Reported measurements

[lab-measured] Ti3SiC2: bulk plasmon energy = 21 eV
[lab-measured] SnO2: bulk plasmon energy = 20 eV
[lab-measured] Si (averaged over plasmon momenta, slightly above long-wavelength limit): bulk plasmon energy = 17 eV
[lab-measured] Ag (volume plasmon, shifted by interband transitions): bulk plasmon energy = 3.8 eV
[lab-measured] LiF (Fm-3m, NaCl structure): bulk plasmon energy = 25 eV
[lab-measured] C (graphite, lower-energy of two plasmon peaks): bulk plasmon energy = 7 eV
[lab-measured] TiSe2 (all 16 valence electrons, q parallel to c, along c): bulk plasmon energy = 20 eV
[lab-measured] InSb (298 K): bulk plasmon energy = 13 eV
[lab-measured] LiC6 (stage 1 graphite intercalation compound, free-carrier intraband plasmon, momentum transfer near 0.1 1/A): bulk plasmon energy = 2.9 eV
[lab-measured] Pb (most intense loss band): bulk plasmon energy = 13 eV
[lab-measured] Si (most intense loss band): bulk plasmon energy = 17 eV
[lab-measured] C (graphite, pi electron plasmon only): bulk plasmon energy = 7 eV
[lab-measured] In: bulk plasmon energy = 11 eV
[lab-measured] Na (at zero wave vector): bulk plasmon energy = 5.7 eV
[lab-measured] GaSb: bulk plasmon energy = 15 eV
[lab-measured] YBa2Cu4O8 (polycrystal, 124, 298 K): bulk plasmon energy = 25 eV